Experiments find that GaAs (at 1060 nm, d14, derived from Raman efficiencies) has a second-harmonic coefficient of 140 pm/V.
Experiments find that CsH2AsO4 (at 1064 nm, tetragonal, d36) has a second-harmonic coefficient of 0.402 pm/V.
Experiments find that RbH2PO4 (at 694.3 nm, d36, measured relative to KDP) has a second-harmonic coefficient of 0.36 pm/V.
Experiment gives BaB2O4 (d31) a second-harmonic coefficient of 0.04 pm/V.